Q: What unit cell has been measured for UPd2Sn?
A: a = 9.979 Å, b = 4.588 Å, c = 6.892 Å.

Q: What unit cell has been measured for ScGaZn5O8 (R-3m, (1,5)-type)?
A: a = 3.261 Å, c = 57.1 Å.

Task: give the experimental result for Dy (P63/mmc, hcp (α), 297 K).
Answer: unit cell a = 3.591 Å, c = 5.65 Å

Q: What unit cell has been measured for Sr(Mg0.33Ta0.67)O3 (hexagonal ordered perovskite, Ba(Sr0.33Ta0.67)O3 structure)?
A: a = 5.652 Å, c = 6.951 Å.